{"formula": "In0.52Al0.48As (1e+17 carriers per cm³, n-type, carriers is donor doping, 300 K)", "source": "experimental", "electron mobility [cm²/(V s)]": 900}
{"formula": "AlAs0.08Sb0.92 (film, 1.9e+15 carriers per cm³, n-type, Te-doped, MBE, Hall, 77 K)", "source": "experimental", "electron mobility [cm²/(V s)]": 380}
{"formula": "GaN (2.6e+18 carriers per cm³, n-type, Ge-doped, neutron-irradiated 25 h, Hall)", "source": "experimental", "electron mobility [cm²/(V s)]": 243}
{"formula": "Si (Fd-3m, diamond, intrinsic, approximate, 298 K)", "source": "experimental", "electron mobility [cm²/(V s)]": 1400}
{"formula": "PbSe (Fm-3m, 1.5e+20 carriers per cm³, rock-salt, n-type, Sb-doped, Hall, 298 K)", "source": "experimental", "electron mobility [cm²/(V s)]": 190}
{"formula": "ZnO (film, 4e+17 carriers per cm³, Ga-doped, n-type, N-implanted 2e16 cm-2, not annealed, Hall)", "source": "experimental", "electron mobility [cm²/(V s)]": 4.2}
{"formula": "Al0.3Ga0.7As (n-type, doped, majority carrier, 298 K)", "source": "experimental", "electron mobility [cm²/(V s)]": 1400}
{"formula": "Si (2e+18 carriers per cm³, n-type, Sb-doped)", "source": "experimental", "electron mobility [cm²/(V s)]": 235}
{"formula": "Si (doped, doping level misprinted in source, 298 K)", "source": "experimental", "electron mobility [cm²/(V s)]": 1300}
{"formula": "CdO (Fm-3m, film, 4.5e+20 carriers per cm³, rock salt, n-type, polycrystalline, spray-deposited, Hall, 298 K)", "source": "experimental", "electron mobility [cm²/(V s)]": 33}
{"formula": "GaAs (film, 9e+14 carriers per cm³, n-type, residual donors assumed Si, epitaxial layer, 77 K)", "source": "experimental", "electron mobility [cm²/(V s)]": 80000}
{"formula": "Cu (film, film much thicker than mean free path, Hall, 298 K)", "source": "experimental", "electron mobility [cm²/(V s)]": 34}
{"formula": "C (Fd-3m, diamond, purest material, drift, 300 K)", "source": "experimental", "electron mobility [cm²/(V s)]": 1900}
{"formula": "Ga2O3 (β, approximate, doped n-type conductive substrate)", "source": "experimental", "electron mobility [cm²/(V s)]": 40}
{"formula": "GaAs (semi-insulating, O-doped, Hall, 296 K)", "source": "experimental", "electron mobility [cm²/(V s)]": 4500}
{"formula": "BaSi2 (film, 5e+15 carriers per cm³, 250 nm epitaxial film on Si(111), a axis normal to surface, 200 nm grains, Hall, 218 K)", "source": "experimental", "electron mobility [cm²/(V s)]": 1230}